Laboratory data

## FeI2 (P-3m1, CdI2 type, for Fe)
Measured results
ordered moment: 3.7 μB

## CoAl0.1Fe1.9O4 (spinel, Co2+ on octahedral B site, for Co, 10 K)
Measured results
ordered moment: 2.99 μB

## LaMnO3 (for Mn)
Measured results
ordered moment: 3.7 μB

## CoSO4 (Pnma, β, for Co, 4.2 K)
Measured results
ordered moment: 3.8 μB